Reported measurements

Researchers measured TiO2 (ceramic, rutile) and found that its static permittivity is 100.
Researchers measured LiIO3 (effective value for high-frequency thickness-mode transducer, along c) and found that its static permittivity is 6.
Researchers measured ZnO (P63mc, wurtzite, clamped (constant strain)) and found that its static permittivity is 8.2.
When HIO3 (α, neither constant stress nor constant strain, along b) is measured, the static permittivity is 12.4.
When Al2O3 (ceramic, α, at 1 GHz, 99.5% pure, bulk density 3.87 g/cm3, 298 K) is measured, the static permittivity is 9.7.
When LiCl (at 1 kHz, 293 K) is measured, the static permittivity is 11.8.
When LiNbO3 (unclamped, along c) is measured, the static permittivity is 28.7.
Researchers measured BN (microwave frequency) and found that its static permittivity is 4.35.